According to lab measurements, W ((100) face, binding energy per N atom, relative to free atom, for N) has a heat of adsorption of 6.7 eV.

In the laboratory, Cu ((111) face, metal-H bond energy, per H atom relative to free atom, for H) shows a heat of adsorption of 2.4 eV.

In the laboratory, W (zero coverage limit, for K) shows a heat of adsorption of 2.5 eV.

In the laboratory, MgO ((100) face, approximate, for NO) shows a heat of adsorption of 0.22 eV.

In the laboratory, C (graphite, isosteric, exfoliated graphite (Grafoil), extrapolated to zero coverage, for He, 10 K) shows a heat of adsorption of 0.015 eV.

According to lab measurements, C (graphite, differential heat extrapolated to zero coverage, graphitized carbon black, for CFCl3, 194.7 K) has a heat of adsorption of 0.33 eV.

In the laboratory, Mo (polycrystal, mean desorption energy, neutrals and ions averaged, for Na) shows a heat of adsorption of 2.6 eV.

According to lab measurements, W (desorption energy of adatom, for Ba) has a heat of adsorption of 3.8 eV.

In the laboratory, W ((111) face, initial adsorption energy, for Ba) shows a heat of adsorption of 3.8 eV.